Values from experiment

Measurements on Co2SiO4 (orthorhombic) yield a unit cell of a = 5.99 Å, b = 10.27 Å, c = 4.77 Å.
By experiment, one obtains for Gd2Te3 (powder, orthorhombic) a unit cell of a = 11.98 Å, b = 11.75 Å, c = 4.29 Å.